Laboratory data

- Tb (heat of sublimation at 298 K, 298 K): cohesive energy (lab-measured) 3.89 eV per atom
- C (0 K): cohesive energy (lab-measured) 7.37 eV per atom
- Rn (0 K): cohesive energy (lab-measured) 0.198 eV per atom
- Br (solid, 0 K): cohesive energy (lab-measured) 1.16 eV per atom
- LiF: cohesive energy (lab-measured) 4.35 eV per atom
- K (Im-3m, bcc): cohesive energy (lab-measured) 1 eV per atom
- LaB6 (atomisation enthalpy at 298 K, 298 K): cohesive energy (lab-measured) 6.249 eV per atom
- C (P63/mmc, graphite): cohesive energy (lab-measured) 7.4 eV per atom
- V (bcc): cohesive energy (lab-measured) 5.3 eV per atom
- CdBr2: cohesive energy (lab-measured) 2.27 eV per atom
- Cr (sublimation energy): cohesive energy (lab-measured) 4.11 eV per atom
- CaO: cohesive energy (lab-measured) 5.505 eV per atom